Measured properties

In the laboratory, Cu3TbS3 (P-3, trigonal) shows a unit cell of a = 3.89 Å, c = 6.384 Å.
In the laboratory, NiSSb (P213, NiSSb type) shows a unit cell of a = 5.88 Å.
In the laboratory, U3Bi4 (body-centred cubic) shows a unit cell of a = 9.35 Å.
In the laboratory, Mg3.0Ca7.0(PO4)6(OH)2 (P63/m, apatite) shows a unit cell of a = 9.459 Å, c = 6.8 Å.
In the laboratory, NaSi2 (tetragonal) shows a unit cell of a = 4.97 Å, c = 16.7 Å.
In the laboratory, SbSBr (298 K) shows a unit cell of a = 8.2 Å, b = 9.7 Å, c = 3.95 Å.
In the laboratory, BiCaCu (P63/mmc, BeZrSi type) shows a unit cell of a = 4.559 Å, c = 8.053 Å.
In the laboratory, Yb2Ni10B5 (298 K) shows a unit cell of c = 9.424 Å.
According to lab measurements, La2O3 (A-type) has a unit cell of a = 3.939 Å, c = 6.128 Å.
According to lab measurements, TiO2 (tetragonal) has a unit cell of a = 4.59 Å, c = 2.95 Å.
According to lab measurements, NpC (Fm-3m, NaCl type) has a unit cell of a = 4.992 Å.
In the laboratory, Mg (hP2) shows a unit cell of a = 3.21 Å.
In the laboratory, Li6AmO6 (R-3, hexagonal) shows a unit cell of a = 5.174 Å, c = 14.59 Å.
According to lab measurements, NiCl2 (R-3m, CdCl2 type) has a unit cell of c = 17.335 Å.
According to lab measurements, Yb2Ni15B9 (298 K) has a unit cell of a = 15.925 Å.
In the laboratory, Hg (R-3m, A10, rhombohedral, hexagonal axes) shows a unit cell of a = 3.464 Å, c = 6.677 Å.